composition & method & unit cell \\
\hline
Li4SiS4 (monoclinic) & experiment & a = 6.893 Å, b = 7.768 Å, c = 6.124 Å \\
Ga2Se3 (defect zinc blende) & experiment & a = 5.43 Å \\
LaO0.5F0.5BiSe2 (P4/nmm, powder, 298 K) & experiment & a = 4.161 Å, c = 14.38 Å \\
HfC0.99 (Fm-3m, B1) & experiment & a = 4.64 Å \\
ErH2 (cubic) & experiment & a = 5.126 Å \\
Ba(AlO(OH)2)2 (α) & experiment & a = 12.99 Å, b = 12.34 Å, c = 7.19 Å \\
LaNi5H6 (hexagonal) & experiment & a = 5.44 Å, c = 4.31 Å \\
NaCrS2 (R-3m, α-NaFeO2 type, hexagonal axes) & experiment & a = 3.53 Å \\